formula, source, magnetic order
CaFeAsH, experimental, antiferromagnetic
"Fe2TeO6 (P42/mnm, trirutile)", experimental, antiferromagnetic
Y(Co0.83Al0.17)2, experimental, ferromagnetic
Co3CdN (perovskite), experimental, ferromagnetic
"Ca0.9La0.1Co2As2 (ThCr2Si2 type, itinerant Co 3d moments)", experimental, ferromagnetic
TbAs (cubic), experimental, antiferromagnetic
"PtU (Cmcm, powder, CrB type)", experimental, ferromagnetic
BiFeO3 (G-type with incommensurate cycloid modulation), experimental, antiferromagnetic
"Ga0.989Mn0.011As (film, 20 nm film on GaAs(100), in-plane magnetic anisotropy, 4.2 K)", experimental, ferromagnetic
MnSn2 (tetragonal), experimental, antiferromagnetic
Mn0.9Mg0.1PS3, experimental, antiferromagnetic
"HoGa (powder, orthorhombic, moments along c below Curie temperature, canted away from c below about 20 K)", experimental, ferromagnetic
CoPt, experimental, ferromagnetic
"Fe2O3 (amorphous, film, sputtered from Fe2O3 target or thermal decomposition)", experimental, antiferromagnetic
Bi0.3Pb0.7Mn0.3Ti0.7O3 (tetragonal perovskite), experimental, ferromagnetic
YbMnBi2 (P4/nmm), experimental, antiferromagnetic